RbCl (near melting point, for Rb) by measurement -> activation energy of ionic conduction 2.12 eV
Li2B4O7 (above 390 K, motion only, for Li, along c) by measurement -> activation energy of ionic conduction 0.36 eV
La0.9Tb0.1NbO4 (I41/a, ceramic, tetragonal scheelite, total conductivity (grain plus grain boundary), wet air, above 500 C, from ln(sigma T), for H) by measurement -> activation energy of ionic conduction 0.55 eV
Ag26I18W4O16 (for Ag) by measurement -> activation energy of ionic conduction 0.16 eV
(ZrO2)0.88(CaO)0.12 (cubic fluorite, for O) by measurement -> activation energy of ionic conduction 1.1 eV
LiNbO3 (interstitial hydroxyl ions, 2.875 um absorption band, for OH) by measurement -> activation energy of ionic conduction 1.08 eV
KBr (cation contribution, for K, 573 to 973 K) by measurement -> activation energy of ionic conduction 1.91 eV
CaSn2F6 (powder, pressed powder, mixed conductor with fluoride transport number 0.50, for F) by measurement -> activation energy of ionic conduction 0.64 eV
CuBr (α, 743 to 761 K) by measurement -> activation energy of ionic conduction 0.42 eV
Ce0.8Sm0.1Ca0.1O1.85 (ceramic, total conductivity in air, oxygen content nominal, for O, 873 to 1173 K) by measurement -> activation energy of ionic conduction 0.85 eV
Li3PS4 (monoclinic, glass-ceramic, for Li) by measurement -> activation energy of ionic conduction 0.23 eV
La0.8Sr0.2Ga0.8Mg0.2O3 (ceramic, oxygen-deficient, O3-delta, for O) by measurement -> activation energy of ionic conduction 1.15 eV
La0.55Li0.36Ti0.995Al0.005O3 (Pm-3m, perovskite, for Li, 298 to 373 K) by measurement -> activation energy of ionic conduction 0.28 eV
Cs3H(SeO4)2 (conductivity quoted at 190 C, for H) by measurement -> activation energy of ionic conduction 0.36 eV
PbI2 by measurement -> activation energy of ionic conduction 0.53 eV
Ag2HgI4 (powder, α, pressed powder, 323 to 357 K) by measurement -> activation energy of ionic conduction 0.61 eV
LaF3 (tysonite, extrinsic, for F, along c, 300 to 415 K) by measurement -> activation energy of ionic conduction 0.43 eV
La0.85Sr0.15Ga0.85Mg0.15O2.85 (ceramic, for O) by measurement -> activation energy of ionic conduction 1.03 eV
FeH(SO4)2(H2O)4 (II, for H) by measurement -> activation energy of ionic conduction 0.42 eV
(ZrO2)0.9(Y2O3)0.1 (for O, 1123 to 1273 K) by measurement -> activation energy of ionic conduction 0.83 eV
(ZrO2)0.91(Y2O3)0.09 (ceramic, cubic stabilised zirconia, for O) by measurement -> activation energy of ionic conduction 0.8 eV
Zr0.85Ca0.15O1.85 (Fm-3m, fluorite, from log conductivity against 1/T, for O, 973 to 1998 K) by measurement -> activation energy of ionic conduction 1.26 eV
LiAlSiO4 (for Li, along c) by measurement -> activation energy of ionic conduction 0.78 eV
Zr0.9Y0.1O1.95 (Fm-3m, fluorite, approximate value, about 10% Y on Zr sites, for O) by measurement -> activation energy of ionic conduction 1 eV
LiPO3 (amorphous, glass, for Li) by measurement -> activation energy of ionic conduction 0.7 eV
(HfO2)0.88(CaO)0.12 (for O) by measurement -> activation energy of ionic conduction 1.4 eV
Li6BaLa2Ta2O12 (polycrystal, garnet-like, for Li) by measurement -> activation energy of ionic conduction 0.4 eV
(ZrO2)0.88(CaO)0.12 (fluorite, dopant percentage taken as mol%, for O) by measurement -> activation energy of ionic conduction 1.1 eV
H3OClO4 (Pnma, orthorhombic, high-temperature phase, above 249 K, for H) by measurement -> activation energy of ionic conduction 0.29 eV
PbF2 (Fm-3m, β, fluorite, annealed, for F) by measurement -> activation energy of ionic conduction 0.7 eV
AgBr (powder, 0.2 um cubic emulsion grains, surface-generated interstitials, for Ag) by measurement -> activation energy of ionic conduction 0.39 eV
SiO2 (amorphous, film, drift mobility of mobile ions in thermal oxide, for Na) by measurement -> activation energy of ionic conduction 0.66 eV